Experimental results

## Na3RhF7 (for Rh)
Lab-measured results
effective paramagnetic moment: 1.74 μB

## NpRh3 (Curie-Weiss fit, for Np, 125 to 300 K)
Lab-measured results
effective paramagnetic moment: 3.63 μB

## CrSe (P63/mmc, NiAs type, for Cr)
Lab-measured results
effective paramagnetic moment: 4.9 μB

## PCrCl8 (for Cr, 298 K)
Lab-measured results
effective paramagnetic moment: 3.59 μB

## TbZn (Pm-3m, CsCl type, for Tb)
Lab-measured results
effective paramagnetic moment: 9.13 μB

## K3Fe(CN)6 (low spin, for Fe, 80 K)
Lab-measured results
effective paramagnetic moment: 2.2 μB

## MgAl1.6Mn0.4O4 (cubic spinel, for Mn)
Lab-measured results
effective paramagnetic moment: 5.11 μB

## EuRu4P12 (filled skutterudite, sample contains some Eu3+, for Eu)
Lab-measured results
effective paramagnetic moment: 6.57 μB

## Mn5Ga7 (for Mn, 273 to 688 K)
Lab-measured results
effective paramagnetic moment: 3.69 μB

## Ni0.1Mg0.9Al2O4 (Fd-3m, powder, spinel, quenched from 1673 K, for Ni)
Lab-measured results
effective paramagnetic moment: 3.27 μB

## UPd2(Al0.9Ga0.1)3 (high-temperature Curie-Weiss fit, for U, in the basal plane)
Lab-measured results
effective paramagnetic moment: 3.6 μB

## V3O5 (monoclinic, low-temperature, below the 430 K transition, for V)
Lab-measured results
effective paramagnetic moment: 2.26 μB

## Bi1.576Fe0.8070Nb1.370O7 (Fd-3m, pyrochlore, Curie-Weiss behaviour above 150 K, for Fe)
Lab-measured results
effective paramagnetic moment: 4.84 μB

## BaFe4Sb12 (Im-3, filled skutterudite, for Fe)
Lab-measured results
effective paramagnetic moment: 1.5 μB

## XeMn2F14 (for Mn, 4 to 294 K)
Lab-measured results
effective paramagnetic moment: 3.81 μB

## CaLaBaCu2.85Fe0.15O7 (Curie-Weiss fit 80-300 K, whole moment assigned to Fe, for Fe)
Lab-measured results
effective paramagnetic moment: 4.11 μB

## CeFeSi (P4/nmm, PbFCl type, for Ce)
Lab-measured results
effective paramagnetic moment: 2.54 μB

## HoCo2Si2 (for Ho)
Lab-measured results
effective paramagnetic moment: 10.5 μB

## Bi4Ti2.90Mn0.10O11.7 (layered perovskite, from susceptibility at this temperature, for Mn, 90 K)
Lab-measured results
effective paramagnetic moment: 4.2 μB

## Ni (modified Curie-Weiss fit with constant term, above 1000 K, for Ni, 1000 to 1500 K)
Lab-measured results
effective paramagnetic moment: 1.36 μB

## Ho0.6Gd0.4Al2 (average per rare-earth atom)
Lab-measured results
effective paramagnetic moment: 9.62 μB

## HoPtSn (P-62m, Fe2P type, for Ho)
Lab-measured results
effective paramagnetic moment: 10.7 μB

## PuSb (Fm-3m, NaCl type, for Pu)
Lab-measured results
effective paramagnetic moment: 1 μB

## Cr(NH3)5Br2 (for Cr, 295 K)
Lab-measured results
effective paramagnetic moment: 4.76 μB

## Fe0.107Co0.893As3 (Im-3, skutterudite, after subtracting CoAs3 core diamagnetism, for Fe)
Lab-measured results
effective paramagnetic moment: 2.71 μB

## Ce3Ga2 (fit above about 73 K, for Ce)
Lab-measured results
effective paramagnetic moment: 2.74 μB

## NpO2(OH)2(H2O) (for Np)
Lab-measured results
effective paramagnetic moment: 1.91 μB

## Pb0.98Mn0.02Te (Fm-3m, NaCl type, Curie-Weiss fit 300-650 K, for Mn)
Lab-measured results
effective paramagnetic moment: 5.1 μB

## Pd0.995Gd0.005 (for Gd)
Lab-measured results
effective paramagnetic moment: 6.5 μB

## K3Cr(NCS)6(H2O)4 (for Cr, 298 K)
Lab-measured results
effective paramagnetic moment: 3.77 μB

## TmFe4P12 (Im-3, filled skutterudite, per formula unit, one rare-earth atom, for Tm)
Lab-measured results
effective paramagnetic moment: 6.58 μB

## V2O3 (fit above TN and below 400 K, with constant term, for V, along c)
Lab-measured results
effective paramagnetic moment: 2.347 μB